Values from experiment

compound	gap (negative if inverted) (experimental) [eV]
HgTe (300 K)	-0.141
HgS	-0.15